Experimental results

When Co4La0.2P12 (Im-3, LaFe4P12 type) is measured, the unit cell is a = 7.745 Å.
When Al2Si2O5(OH)4 (kaolinite, triclinic cell, approximate reference values) is measured, the unit cell is a = 5.139 Å, b = 8.932 Å, c = 7.371 Å.
Researchers measured BaMoO3 (Pm-3m, cubic perovskite) and found that its unit cell is a = 4.04 Å.
When Na8(SO4)(H2O)3Al6Si6O24 (cancrinite type) is measured, the unit cell is a = 12.674 Å, c = 5.173 Å.
When LaGa0.43Sn0.39Sb2 (LaSn0.75Sb2 type, orthorhombic) is measured, the unit cell is a = 4.373 Å, b = 23.029 Å, c = 4.42 Å.
When Nb0.96Cr0.04 (arc-melted) is measured, the unit cell is a = 3.272 Å.
When La2CuO4 (powder, orthorhombic distorted K2NiF4 type) is measured, the unit cell is a = 5.358 Å, b = 5.4 Å, c = 13.16 Å.
Researchers measured Gd (bcc, high-temperature phase, above 1535 K) and found that its unit cell is a = 4.06 Å.
When EuBa2Cu3O6.64 (powder, 293 K) is measured, the unit cell is a = 3.856 Å, b = 3.904 Å, c = 11.745 Å.
When Mn (γ, face-centred tetragonal, In type, electrolytic, face-centred cell) is measured, the unit cell is a = 3.774 Å, c = 3.526 Å.
Researchers measured Cu2S (film, hexagonal) and found that its unit cell is a = 3.959 Å, c = 6.784 Å.
When Na4Mn5Si10O24(OH)6(H2O)6 (P31m, zakharovite) is measured, the unit cell is a = 14.58 Å, c = 37.71 Å.
Researchers measured BeNi (Pm-3m, B2) and found that its unit cell is a = 2.61 Å.
When Cs2Hg6S7 (tetragonal, 215 K) is measured, the unit cell is a = 14.063 Å, c = 4.189 Å.
When Nd(Co0.45Fe0.55)9Si2 (I41/amd, polycrystal, BaCd11-derived tetragonal, along c) is measured, the unit cell is c = 6.423 Å.
When C (hexagonal diamond) is measured, the unit cell is a = 2.51 Å.
When La1.85Ba0.15CuO4 (I4/mmm, K2NiF4 type) is measured, the unit cell is a = 3.78 Å, c = 13.29 Å.
Researchers measured Tl2Ba2Ca2Cu3O10 (powder, tetragonal) and found that its unit cell is c = 36.07 Å.
When CaBr2 (C35 type) is measured, the unit cell is a = 6.55 Å, b = 6.88 Å, c = 4.34 Å.
When SrZn(OH)4(H2O) is measured, the unit cell is a = 6.245 Å, b = 6.298 Å, c = 7.838 Å.
Researchers measured Fe2O3 (γ, maghaemite, defect inverse spinel) and found that its unit cell is a = 8.35 Å.
Researchers measured Mg1.8Fe0.4Ti0.8O4 (Fd-3m, polycrystal, spinel, slowly cooled from 1200 C) and found that its unit cell is a = 8.425 Å.
When Na26Ce6(SiO3)6(PO4)6(CO3)6(SO3) (R-3, abenakiite-(Ce)) is measured, the unit cell is a = 16.018 Å, c = 19.761 Å.
Researchers measured Se (δ monoclinic (Se8 rings)) and found that its unit cell is a = 9.041 Å, b = 8.969 Å, c = 14.517 Å.